Measured properties

According to lab measurements, CaSnSiO5 (C2/c, malayaite, mean of 4 bonds, for Si-O) has a bond length of 1.6 Å.
In the laboratory, La0.85Al0.15FeO3 (orthorhombic perovskite, Fe-O2 bond, for Fe-O) shows a bond length of 2 Å.